Laboratory data

compound	cohesive energy (measured) [kJ/mol]
Am (standard enthalpy of atomization)	284
Ba (enthalpy of sublimation)	175
Cu (enthalpy of atomisation at 298.15 K, 298.15 K)	338.3
Mg (standard enthalpy of sublimation, not 0 K)	149
U (Cmcm, α, enthalpy of sublimation to monatomic gas at 298.15 K, 298.15 K)	533
Au (heat of sublimation)	366.1
MgO (standard enthalpy of atomisation at 298 K, 298 K)	998.57
Mn (enthalpy of atomization)	280.7
Pr (heat of sublimation)	372.7
Tb (P63/mmc, hcp)	393.56
Zr (atomisation enthalpy at 298 K from standard-state element, 298 K)	610
Lu (sublimation enthalpy at 25 C, 298 K)	427.6
Ti (enthalpy of atomization at 298 K, 298 K)	469
Hf (atomisation enthalpy at 298.15 K, 298 K)	619.2
Mg (standard sublimation enthalpy, 298 K)	147.1
La (enthalpy of atomization to monatomic gas at 298 K, 298 K)	429.7
Sr (sublimation enthalpy to atoms)	164
Rh (atomisation enthalpy at 298 K, 298 K)	557
Po (enthalpy of atomisation at 298 K, 298 K)	146
Ba (atomization enthalpy of standard state, 298 K)	177.8
Ce (0 K)	423
Ta (standard enthalpy of atomisation at 298.15 K, 298 K)	782
Fe (enthalpy of atomisation, 298 K)	416
Cr (enthalpy of atomisation at 298 K, 298 K)	397
Al (Fm-3m, A1 (fcc), enthalpy of sublimation at 298 K, 298 K)	329.3
Mo (standard enthalpy of atomization)	658.1
U (sublimation enthalpy to atomic gas at 298 K, 298 K)	533
Tm (enthalpy of atomisation)	232.2
S (orthorhombic, enthalpy of atomisation at 298 K, 298 K)	279
Y (enthalpy of atomisation at 298.15 K, 298.15 K)	421.3
As (0 K)	301.4
Bi (standard enthalpy of atomisation)	209.6